## PbTe (at 495.9 nm)
Experimental results
extinction coefficient: 2.9